Task: give the experimental result for Mg3Si2O5(OH)4 (at 589 nm, antigorite, single value for birefringent crystal).
Answer: refractive index 1.6

Task: give the experimental result for CsAl(SO4)2(H2O)12 (Pa-3, at 589 nm, cubic).
Answer: refractive index 1.5

Q: What refractive index has been measured for Mg0.95Co0.05TiO3 (film, RF sputtered)?
A: 2.1.

Q: What refractive index has been measured for Na2Al2Si3O10(H2O)2 (at 589 nm, natrolite, least principal value)?
A: 1.5.

Q: What refractive index has been measured for LiNbO3 (at 1060 nm, in the basal plane, 293 K)?
A: 2.2.

Task: give the experimental result for LiTaO3 (n0, in the basal plane).
Answer: refractive index 2.2

Q: What refractive index has been measured for Si (at 5000 nm, cubic)?
A: 3.5.

Q: What refractive index has been measured for BaTiO3 (at 633 nm, tetragonal 4mm, in the basal plane)?
A: 2.4.

Task: give the experimental result for FeSO4OH (at 589 nm, middle principal value).
Answer: refractive index 1.8

Q: What refractive index has been measured for LiNbO3 (at 4000 nm, grown from stoichiometric melt, Li/Nb = 1.000, along c, 293 K)?
A: 2.1.

Q: What refractive index has been measured for (PbMg0.3333Nb0.6667O3)0.67(PbTiO3)0.33 (at 633 nm, poled along <111>, in the basal plane, 298 K)?
A: 2.6.

Task: give the experimental result for LiNbO3 (at 1064 nm, along c).
Answer: refractive index 2.2

Task: give the experimental result for InP (at photon energy near the band gap, 300 K).
Answer: refractive index 3.5

Q: What refractive index has been measured for SnO2 (P42/mnm, cassiterite, green light, along c)?
A: 2.1.

Task: give the experimental result for CaSO4(H2O)2 (at 589 nm, gypsum, middle principal value).
Answer: refractive index 1.5

Q: What refractive index has been measured for (NH4)2MnF5 (at 486 nm, greatest principal value)?
A: 1.5.

Q: What refractive index has been measured for Pb4(SO4)(CO3)2(OH)2 (P21/c, at 589 nm, leadhillite, least principal value)?
A: 1.9.

Task: give the experimental result for BaClF (at 589 nm, tetragonal, single index listed).
Answer: refractive index 1.6

Q: What refractive index has been measured for H4Ca(PO4)2(H2O)1 (at 589 nm, greatest principal value)?
A: 1.5.

Q: What refractive index has been measured for (NH4)2HPO4 (at 589 nm, middle principal value)?
A: 1.5.

Q: What refractive index has been measured for Na2Ca(CO3)2 (at 589 nm, nyerereite, natural, K-bearing, greatest principal value)?
A: 1.5.

Q: What refractive index has been measured for ZnS (infrared transmission band)?
A: 2.2.

Q: What refractive index has been measured for Rb2Cd(SO4)2(H2O)6 (at 656 nm, greatest principal value)?
A: 1.5.

Task: give the experimental result for ScOH(NO3)2(H2O)3 (at 589 nm, middle principal value).
Answer: refractive index 1.6

Task: give the experimental result for ZnTe (F-43m, at 10200 nm, zincblende).
Answer: refractive index 2.7

Task: give the experimental result for Li2SO4(H2O) (at 589 nm, monoclinic, single value).
Answer: refractive index 1.5

Q: What refractive index has been measured for Fe2.25Mg0.75Si4O10(OH)2 (at 589 nm, minnesotaite, middle principal value)?
A: 1.6.

Task: give the experimental result for SiO2 (at 110254 nm, quartz, along c).
Answer: refractive index 2.2

Task: give the experimental result for Sb2S3 (at 550 nm, thin-film databook value).
Answer: refractive index 3

Task: give the experimental result for Al4(PO4)3(OH)3 (at 589 nm, trolleite, least principal value).
Answer: refractive index 1.6

Task: give the experimental result for Fe3(OH)2(PO4)2(H2O)4 (at 589 nm, whitmoreite, least principal value).
Answer: refractive index 1.7

Q: What refractive index has been measured for Ca(UO2)2(VO4)2(H2O)9 (at 589 nm, tyuyamunite, least principal value)?
A: 1.7.